## Cr2(MoO4)3 (orthorhombic Sc2(WO4)3 type, along a, 723 to 1073 K)
Lab-measured results
linear thermal expansion coefficient: -2.424 10⁻⁶/K

## Zn (polycrystal, pure, soft, cast, 296 K)
Lab-measured results
linear thermal expansion coefficient: 31.2 10⁻⁶/K

## LiNbO3 (in the basal plane, 200 K)
Lab-measured results
linear thermal expansion coefficient: 8.5 10⁻⁶/K

## Fe3O4 (Fd-3m, magnetite, 313 K)
Lab-measured results
linear thermal expansion coefficient: 8.46 10⁻⁶/K

## FeS2 (Pa-3, pyrite, 141.25 to 168.85 K)
Lab-measured results
linear thermal expansion coefficient: 5.16 10⁻⁶/K

## Ag0.9055In0.0945 (provisional evaluated values, well-annealed alloy, 500 K)
Lab-measured results
linear thermal expansion coefficient: 21.9 10⁻⁶/K

## Ni (polycrystal, 99.5% commercial purity, 293 to 1366 K)
Lab-measured results
linear thermal expansion coefficient: 17.3 10⁻⁶/K

## Al2O3 (298 to 1000 K)
Lab-measured results
linear thermal expansion coefficient: 7.5 10⁻⁶/K

## Fe0.705Co0.29Mn0.005 (well-annealed alloy, provisional values, 293 K)
Lab-measured results
linear thermal expansion coefficient: 9.4 10⁻⁶/K

## SiO2 (α-quartz, in the basal plane, 293 K)
Lab-measured results
linear thermal expansion coefficient: 13.71 10⁻⁶/K

## CuCl (313 to 413 K)
Lab-measured results
linear thermal expansion coefficient: 10 10⁻⁶/K

## Zn
Lab-measured results
linear thermal expansion coefficient: 26.4 10⁻⁶/K

## KCl (600 K)
Lab-measured results
linear thermal expansion coefficient: 45.4 10⁻⁶/K

## CuCl (300 K)
Lab-measured results
linear thermal expansion coefficient: 15.4 10⁻⁶/K

## Cu (273 to 573 K)
Lab-measured results
linear thermal expansion coefficient: 17.17 10⁻⁶/K

## Ti (α, along c, 273 to 973 K)
Lab-measured results
linear thermal expansion coefficient: 12 10⁻⁶/K

## Ag (14 K)
Lab-measured results
linear thermal expansion coefficient: 0.47 10⁻⁶/K

## Al2O3 (ceramic, 99.6% pure, 3.88 g/cm3, 298 to 573 K)
Lab-measured results
linear thermal expansion coefficient: 6.7 10⁻⁶/K

## Pb (273 to 473 K)
Lab-measured results
linear thermal expansion coefficient: 29.65 10⁻⁶/K

## La2NiO4 (Ruddlesden-Popper, oxygen-excess, 298 to 1223 K)
Lab-measured results
linear thermal expansion coefficient: 13 10⁻⁶/K

## Fe
Lab-measured results
linear thermal expansion coefficient: 11.82 10⁻⁶/K

## Na
Lab-measured results
linear thermal expansion coefficient: 70.6 10⁻⁶/K

## BeO (along c, 291 K)
Lab-measured results
linear thermal expansion coefficient: 5.1 10⁻⁶/K

## Ni3Nb (673 K)
Lab-measured results
linear thermal expansion coefficient: 15.1 10⁻⁶/K